When P (black, atomization enthalpy at 298 K, 298 K) is measured, the cohesive energy is 354 kJ/mol.
Researchers measured Nb (enthalpy of atomisation at 298 K, 298 K) and found that its cohesive energy is 722.6 kJ/mol.
Researchers measured V (enthalpy of atomization) and found that its cohesive energy is 514.2 kJ/mol.
When Co (heat of sublimation at 298 K, 298 K) is measured, the cohesive energy is 439 kJ/mol.
When Pd (enthalpy of atomisation) is measured, the cohesive energy is 376.6 kJ/mol.
Researchers measured As (standard enthalpy of atomisation) and found that its cohesive energy is 290 kJ/mol.
Researchers measured Fe (standard enthalpy of atomization at 298 K, 298 K) and found that its cohesive energy is 404.5 kJ/mol.
When Co (standard enthalpy of atomisation at 298 K, 298 K) is measured, the cohesive energy is 424.7 kJ/mol.
When W (atomization energy) is measured, the cohesive energy is 837 kJ/mol.
Researchers measured Pu (enthalpy of atomisation at 298 K, 298 K) and found that its cohesive energy is 345 kJ/mol.
When Gd (standard enthalpy of atomisation) is measured, the cohesive energy is 397 kJ/mol.
Researchers measured Al (standard atomization enthalpy) and found that its cohesive energy is 314 kJ/mol.
Researchers measured Cr (sublimation enthalpy to atoms) and found that its cohesive energy is 397 kJ/mol.
When Rh (enthalpy of atomization at 298 K, from standard state, 298 K) is measured, the cohesive energy is 557 kJ/mol.
Researchers measured Cs (atomisation enthalpy at 298 K, 298 K) and found that its cohesive energy is 76.5 kJ/mol.
Researchers measured C (Fd-3m, diamond, enthalpy of atomisation at 298 K, 298.15 K) and found that its cohesive energy is 714.79 kJ/mol.
When Fe (sublimation enthalpy) is measured, the cohesive energy is 415 kJ/mol.
When KOH (enthalpy of atomisation at 298 K, 298 K) is measured, the cohesive energy is 980.82 kJ/mol.
When Yb (enthalpy of formation of monatomic gas) is measured, the cohesive energy is 152 kJ/mol.
Researchers measured Cu (bulk sublimation energy) and found that its cohesive energy is 337.4 kJ/mol.
When Se (standard enthalpy of atomization) is measured, the cohesive energy is 227 kJ/mol.
Researchers measured B (sublimation enthalpy at 298 K, 298 K) and found that its cohesive energy is 565 kJ/mol.
Researchers measured KMnO4 (298 K) and found that its cohesive energy is 2203.8 kJ/mol.
Researchers measured Yb (sublimation enthalpy at 25 C, 298 K) and found that its cohesive energy is 152.1 kJ/mol.
Researchers measured Pt (heat of sublimation) and found that its cohesive energy is 563.4 kJ/mol.
Researchers measured Ta (standard atomisation enthalpy at 298 K, 298 K) and found that its cohesive energy is 782 kJ/mol.
When Zr (heat of atomization at 298 K, 298 K) is measured, the cohesive energy is 611 kJ/mol.
When MnO is measured, the cohesive energy is 917 kJ/mol.
When Ge (diamond, atomisation enthalpy at 298 K, 298 K) is measured, the cohesive energy is 376.6 kJ/mol.
When Mn (atomisation enthalpy at 298.15 K, 298 K) is measured, the cohesive energy is 280.7 kJ/mol.
When W (Im-3m, A2 (bcc), enthalpy of sublimation at 298 K, 298 K) is measured, the cohesive energy is 849.4 kJ/mol.
Researchers measured Hg (solid, extrapolated to the melting point) and found that its cohesive energy is 61.1 kJ/mol.